Experimental results

When K2RuBr6 (approximate, for Ru, 298 K) is measured, the effective paramagnetic moment is 2.8 μB.
Researchers measured Fe2Mo3O8 (P63mc, for Fe, in the basal plane) and found that its effective paramagnetic moment is 4.4 μB.
When K2RhF6 (for Rh, 90 K) is measured, the effective paramagnetic moment is 1.73 μB.
When LiMnF5 (for Mn) is measured, the effective paramagnetic moment is 3.8 μB.
Researchers measured HgCo(NCS)4 (for Co, 300 K) and found that its effective paramagnetic moment is 4.33 μB.
Researchers measured CoS (for Co) and found that its effective paramagnetic moment is 1.7 μB.
When CeB6 (for Ce, 293 to 703 K) is measured, the effective paramagnetic moment is 2.3 μB.
When Bi1.60Mn1.2Nb1.2O7 (Fd-3m, pyrochlore, for Mn) is measured, the effective paramagnetic moment is 4.95 μB.
Researchers measured MnF4 (amorphous, for Mn, 90 to 295 K) and found that its effective paramagnetic moment is 3.84 μB.
Researchers measured K3MoCl6 (for Mo, 297 K) and found that its effective paramagnetic moment is 3.83 μB.
Researchers measured NiBr2 (for Ni, 293 K) and found that its effective paramagnetic moment is 3 μB.
Researchers measured Rb2ReOCl5 (room-temperature value, spin pairing, for Re, 298 K) and found that its effective paramagnetic moment is 0.52 μB.
Researchers measured HoNiSb (for Ho) and found that its effective paramagnetic moment is 10.7 μB.
When CoRh2O4 (Fd-3m, spinel, quenched from 1073 K, for Co) is measured, the effective paramagnetic moment is 4.53 μB.
Researchers measured Cr0.981Co0.019 (for Co) and found that its effective paramagnetic moment is 2.3 μB.
When YbCu2Si2 (for Yb) is measured, the effective paramagnetic moment is 4.19 μB.
When Mn1.8Al0.2O3 (Ia-3, β-Mn2O3 type, cubic, for Mn, 100 to 300 K) is measured, the effective paramagnetic moment is 4.8 μB.
Researchers measured Sm2O3 (apparent moment at room temperature, for Sm, 298 K) and found that its effective paramagnetic moment is 1.5 μB.
Researchers measured NdS (Fm-3m, cubic, for Nd) and found that its effective paramagnetic moment is 3.62 μB.
When UN (for U, 85 to 300 K) is measured, the effective paramagnetic moment is 3.08 μB.
When (NH4)2Co(SO4)2(H2O)6 (high-spin, for Co) is measured, the effective paramagnetic moment is 5.1 μB.
Researchers measured Sn0.9911Mn0.0089Te (Fm-3m, 1e+21 carriers per cm³, NaCl type, p-type, Sn-rich solid solution, for Mn) and found that its effective paramagnetic moment is 5.84 μB.
When EuFe4As12 (Im-3, filled skutterudite, non-linear inverse susceptibility, for Eu) is measured, the effective paramagnetic moment is 6.93 μB.
When Fe3C (cementite, for Fe) is measured, the effective paramagnetic moment is 3.89 μB.
Researchers measured NpRh2Sn (Pnma, polycrystal, Fe3C type, 8% Np/Rh antisite disorder, as-cast, for Np) and found that its effective paramagnetic moment is 2.42 μB.
Researchers measured KMnF3 (Curie-Weiss fit above 200 K, for Mn) and found that its effective paramagnetic moment is 6.15 μB.
Researchers measured Sm (metal, for Sm) and found that its effective paramagnetic moment is 1.74 μB.
Researchers measured UGaNi (polycrystal, modified Curie-Weiss fit, for U) and found that its effective paramagnetic moment is 1.9 μB.
Researchers measured VI2(H2O)6 (for V, 82 K) and found that its effective paramagnetic moment is 3.85 μB.
When ErBa2Cu3O6.16 (tetragonal, vacuum annealed, oxygen-deficient, for Er) is measured, the effective paramagnetic moment is 9.63 μB.
Researchers measured EuAg0.67Si1.33 (P6/mmm, AlB2 type, for Eu) and found that its effective paramagnetic moment is 7.94 μB.
Researchers measured TmNiSn (Pnma, TiNiSi type, for Tm) and found that its effective paramagnetic moment is 7.65 μB.